Experimental results

Al2O3 (γ, spinel type) | experimental | work function 4.7 eV
ZrO2 (activated, 1700 to 2000 K) | experimental | work function 3.12 eV
W ((100) face) | experimental | work function 4.63 eV
TiO2 (I41/amd, anatase) | experimental | work function 5.1 eV
Ga | experimental | work function 4.11 eV
Pt (W0 in W = W0 + alpha T, extrapolated to 0 K) | experimental | work function 5.32 eV
Ni | experimental | work function 5.05 eV
Os (approximate, near 1500 K) | experimental | work function 5.17 eV
W (Richardson plot value, temperature dependence neglected) | experimental | work function 4.52 eV
B (relatively uncertain value) | experimental | work function 4.45 eV
Pt (Richardson plot value with fitted A, 1600 to 1800 K) | experimental | work function 5.4 eV
Th (bulk sample) | experimental | work function 3.71 eV
Pt (polycrystal, fcc) | experimental | work function 5.5 eV
Cr (polycrystal, average over exposed faces, mean of several experiments) | experimental | work function 4.6 eV
Au | experimental | work function 5.1 eV
Ta (polycrystal, average over exposed faces, mean of several experiments) | experimental | work function 4.19 eV
Cr (electrolytic Cr heated in H2, 0 K) | experimental | work function 4.6 eV
C (monolayer, graphene, undoped, mechanically exfoliated, approximate) | experimental | work function 4.5 eV
B | experimental | work function 4.79 eV
TaC (polycrystal, effective work function for A = 120 A/cm2/K2, vacuum hot-pressed, 1800 K) | experimental | work function 4.15 eV
Al (in vacuum) | experimental | work function 4.25 eV
Pt (approximate mid-value of reported values) | experimental | work function 5.7 eV
W ((100) face) | experimental | work function 4.67 eV
Nb3B4 (298 K) | experimental | work function 3.89 eV